Experimental results

In the laboratory, Si (boron-doped, 2e20 cm-3) shows a unit cell of a = 5.42 Å.

According to lab measurements, FeO(OH) (goethite) has a unit cell of a = 4.6 Å, b = 9.96 Å, c = 3.02 Å.

According to lab measurements, CrB (orthorhombic (ξ)) has a unit cell of b = 7.86 Å.

In the laboratory, Ba0.95Ca0.05Ti0.95Zr0.01Sn0.04O3 (P4mm, tetragonal perovskite, coexists with orthorhombic phase, 298 K) shows a unit cell of a = 4.01 Å, c = 4.04 Å.

In the laboratory, K0.33MoO3 (red bronze) shows a unit cell of a = 14.3 Å, b = 7.74 Å, c = 6.39 Å.

In the laboratory, Sc2CoIr5B2 (P4/mbm, Ti3Co5B2 type, 298 K) shows a unit cell of a = 9.3 Å, c = 3.03 Å.

In the laboratory, Nd6MnGe2S14 (hexagonal) shows a unit cell of a = 10.13 Å.

According to lab measurements, (NH4)3B15O24(H2O)8 (ammonioborite) has a unit cell of a = 25.27 Å, b = 9.65 Å, c = 11.56 Å.

According to lab measurements, Eu2O2SO4 (powder, orthorhombic) has a unit cell of a = 4.2 Å.

According to lab measurements, Cu0.9837Cr0.0163 (Fm-3m, fcc A1, metastable supersaturated solid solution) has a unit cell of a = 3.62 Å.

In the laboratory, ZrN (powder, cubic) shows a unit cell of a = 4.58 Å.

In the laboratory, KH2PO4 (orthorhombic, point group mm2, low-temperature phase, below 122 K) shows a unit cell of a = 10.44 Å, b = 10.53 Å, c = 6.9 Å.

According to lab measurements, NH4ZnBP2O8 (monoclinic) has a unit cell of a = 12.85 Å, b = 12.9 Å, c = 8.52 Å.

In the laboratory, Mg0.9Al0.2Si0.9O3 (perovskite) shows a unit cell of b = 4.94 Å.

In the laboratory, TiSe shows a unit cell of a = 3.57 Å, c = 6.23 Å.

In the laboratory, Ca2Al1.38Fe0.62O5 shows a unit cell of a = 5.51 Å, b = 14.48 Å, c = 5.31 Å.

In the laboratory, Rb0.44MoO3 shows a unit cell of a = 7.72 Å, b = 37.62 Å, c = 7.38 Å.

In the laboratory, MgBr2 (P-3m1, CdI2 type) shows a unit cell of a = 3.81 Å, c = 6.26 Å.

In the laboratory, HfSSe (P-3m1, CdI2 type) shows a unit cell of c = 6.06 Å.

In the laboratory, GdCrS3 (orthorhombic) shows a unit cell of a = 13.8 Å, b = 16.54 Å, c = 3.95 Å.

In the laboratory, CrMn2O4 (tetragonal spinel, pseudocubic spinel cell, 298 K) shows a unit cell of a = 8.33 Å, c = 8.75 Å.

In the laboratory, NpI3 (PuBr3 type) shows a unit cell of a = 14.03 Å, b = 4.3 Å, c = 9.95 Å.

In the laboratory, PrGa2 (P6/mmm, powder, AlB2 type) shows a unit cell of a = 4.28 Å, c = 4.28 Å.

According to lab measurements, SnSbBiS4 (hexagonal) has a unit cell of a = 15.52 Å, c = 3.81 Å.

According to lab measurements, RuSi (Pm-3m, CsCl type) has a unit cell of a = 2.91 Å.

According to lab measurements, Ag2Te (cubic, form I, 1098 K) has a unit cell of a = 5.29 Å.

In the laboratory, PbCO3 (cerussite) shows a unit cell of a = 5.17 Å, b = 8.48 Å, c = 6.13 Å.

According to lab measurements, NiBr2 (R-3m, C19) has a unit cell of a = 3.73 Å, c = 18.34 Å.

According to lab measurements, Tl2Ba2CuO6 (I4/mmm, tetragonal) has a unit cell of a = 3.86 Å, c = 23.14 Å.

According to lab measurements, Co (Fm-3m, fcc, high-temperature phase, above 422 C) has a unit cell of a = 3.54 Å.

In the laboratory, Ag2S (α, monoclinic) shows a unit cell of a = 4.23 Å.

According to lab measurements, TiCu3 (β, D0_a) has a unit cell of a = 5.17 Å, b = 4.34 Å, c = 4.53 Å.